Measured properties

[measured] ZnGa2Te4 (I-4, defect chalcopyrite, structure uncertain): density = 5.67 g/cm³
[measured] Cu2S (P21/c, chalcocite, monoclinic P21/c, calculated from unit cell): density = 5.8 g/cm³
[measured] Al2Si2O5(OH)4 (powder, kaolinite, china clay filler): density = 2.6 g/cm³
[measured] MnO2 (P42/mnm, pyrolusite): density = 5.22 g/cm³